{"formula": "ThSe", "source": "experimental", "superconducting temperature [K]": 1.5}
{"formula": "Bi2Sr2Ca3Cu4O12 (film, as-grown MBE film, cation ratio off ideal, oxygen content not determined)", "source": "experimental", "superconducting temperature [K]": 75}
{"formula": "YBa2Cu2.85Ga0.15O7 (onset; nominal O7)", "source": "experimental", "superconducting temperature [K]": 75}
{"formula": "Nb0.661Ta0.339", "source": "experimental", "superconducting temperature [K]": 6.9}
{"formula": "Zr (hexagonal, zero magnetic field)", "source": "experimental", "superconducting temperature [K]": 0.55}
{"formula": "Ta (film, bcc, sputtered film at 4 to 5 kV)", "source": "experimental", "superconducting temperature [K]": 3.3}
{"formula": "YBa2Cu3O7 (Pmmm, Y123, oxygen content 7-delta)", "source": "experimental", "superconducting temperature [K]": 90}
{"formula": "Nb3Au (Pm-3n, A15)", "source": "experimental", "superconducting temperature [K]": 11}
{"formula": "YBa2Cu3O7 (123, transition midpoint)", "source": "experimental", "superconducting temperature [K]": 91}
{"formula": "Nb6Sn5 (Sn5Ti6 type)", "source": "experimental", "superconducting temperature [K]": 2.8}
{"formula": "PbMo6.35S8", "source": "experimental", "superconducting temperature [K]": 13}
{"formula": "PdBi2 (α)", "source": "experimental", "superconducting temperature [K]": 1.7}